Measurements on SnO2 (film, tetragonal, 2 wt% Al-doped, nanocrystalline, 4.2 nm crystallites, 298 K) yield a unit cell of a = 4.74 Å.

By experiment, one obtains for Na3H(SO4)2 a unit cell of a = 8.644 Å, b = 9.641 Å, c = 9.139 Å.

Measurements on WB4 (WB4 type, hP20) yield a unit cell of a = 5.2 Å, c = 6.34 Å.

By experiment, one obtains for NdPd2Ge (YPd2Si type) a unit cell of a = 7.598 Å, b = 6.992 Å, c = 5.719 Å.

By experiment, one obtains for Ag2FeSnS4 (I-42m, hocartite, natural, some Zn on Fe site) a unit cell of a = 5.74 Å, c = 10.96 Å.

Measurements on Co (P63/mmc, hcp, 693 K) yield a unit cell of a = 2.536 Å.

Measurements on NH4H2AsO4 (I-42d) yield a unit cell of a = 7.698 Å, c = 7.719 Å.

Measurements on Hg3Tl4Sb2As8S20 (vrbaite) yield a unit cell of a = 13.399 Å, b = 23.389 Å, c = 11.287 Å.

By experiment, one obtains for Tm2WO6 a unit cell of a = 11.25 Å, b = 5.292 Å, c = 7.537 Å.

Measurements on BaAlF5 (β) yield a unit cell of a = 5.152 Å, b = 19.567 Å, c = 7.557 Å.

Measurements on AgGaGe4Se10 (orthorhombic) yield a unit cell of a = 12.36 Å.

Measurements on Au0.16Cu0.718Ge0.122 (P63/mmc, powder, hcp ζ, quenched from 400 °C, 303 K) yield a unit cell of a = 2.647 Å, c = 4.327 Å.

By experiment, one obtains for SiO2 (P63/mmc, β-tridymite, high-temperature phase) a unit cell of a = 5.04 Å, c = 8.24 Å.

By experiment, one obtains for Ti3Co5B2 (P4/mbm, 298 K) a unit cell of a = 8.489 Å, c = 3.038 Å.

By experiment, one obtains for Pb2.94Sb1.05S4Te1.76 (triclinic) a unit cell of a = 5.92 Å, b = 5.898 Å, c = 15.157 Å.

Measurements on Cu3Sn (D0_a) yield a unit cell of a = 5.49 Å.